Reported measurements

| compound | refractive index, experimental |
|---|---|
| ZnSe (at 2000 nm) | 2.4463 |
| CuGaS2 (I-42d, at 1000 nm, along c) | 2.5464 |
| PbSeO4 (Pnma, at 589 nm, kerstenite, greatest principal value) | 1.98 |
| Al2O3 | 1.79 |
| MgCaUO2(CO3)3(H2O)12 (at 589 nm, middle principal value) | 1.51 |
| SbNbO4 (at 589 nm, stibiocolumbite, middle principal value) | 2.44 |
| MgO (film, at 550 nm, e-beam evaporated, substrate at 50 C) | 1.7 |
| SiO2 (at 546 nm, quartz, in the basal plane, 85 K) | 1.5477 |